{"formula": "Eu1.5Gd1.5Al0.5Fe4.5O12 (Ia-3d, garnet)", "source": "measured", "magnetic order": "ferrimagnetic"}
{"formula": "TbAlGe (YAlGe type)", "source": "measured", "magnetic order": "antiferromagnetic"}
{"formula": "SmCoAsO (P4/nmm, polycrystal)", "source": "measured", "magnetic order": "antiferromagnetic"}
{"formula": "U3Cu3Sb4 (I-43d, polycrystal, Y3Au3Sb4 type)", "source": "measured", "magnetic order": "ferromagnetic"}
{"formula": "CaMn3V4O12 (cubic AA'3B4O12 perovskite)", "source": "measured", "magnetic order": "antiferromagnetic"}
{"formula": "Fe0.69Pd0.31 (cubic)", "source": "measured", "magnetic order": "ferromagnetic"}
{"formula": "Ca2CuO2Cl2", "source": "measured", "magnetic order": "antiferromagnetic"}
{"formula": "PuSb (NaCl type)", "source": "measured", "magnetic order": "ferromagnetic"}
{"formula": "PrVO3 (Pnma, GdFeO3-type perovskite, C-type spin order of V)", "source": "measured", "magnetic order": "antiferromagnetic"}
{"formula": "Rb2IrCl6 (Fm-3m)", "source": "measured", "magnetic order": "antiferromagnetic"}
{"formula": "Er (P63/mmc, hcp, conical, below about 20 K)", "source": "measured", "magnetic order": "ferromagnetic"}
{"formula": "LaMnO3 (orthorhombically distorted perovskite, under 5% Mn4+)", "source": "measured", "magnetic order": "antiferromagnetic"}
{"formula": "HoB2C2", "source": "measured", "magnetic order": "antiferromagnetic"}
{"formula": "Fe3Mn", "source": "measured", "magnetic order": "antiferromagnetic"}
{"formula": "BiFeO3 (G-type with long-range modulation and small canted moment)", "source": "measured", "magnetic order": "antiferromagnetic"}
{"formula": "LuMn2Ge2", "source": "measured", "magnetic order": "antiferromagnetic"}
{"formula": "CoCr2O4 (Fd-3m, spinel)", "source": "measured", "magnetic order": "ferrimagnetic"}
{"formula": "CuCr2S4", "source": "measured", "magnetic order": "ferromagnetic"}
{"formula": "LaOFeAs (undoped)", "source": "measured", "magnetic order": "antiferromagnetic"}
{"formula": "Bi2Sr2YCu2O8 (powder)", "source": "measured", "magnetic order": "antiferromagnetic"}
{"formula": "Gd2S3 (insulating composition of the Gd3-xS4 solid solution)", "source": "measured", "magnetic order": "antiferromagnetic"}
{"formula": "Nd0.5Sr0.5MnO3 (Pnma, orthorhombic perovskite, GdFeO3 type, CE-type, charge-ordered, below 158 K)", "source": "measured", "magnetic order": "antiferromagnetic"}
{"formula": "CeRh0.2Pd0.8In (P-62m, ZrNiAl type)", "source": "measured", "magnetic order": "antiferromagnetic"}
{"formula": "EuB6", "source": "measured", "magnetic order": "ferromagnetic"}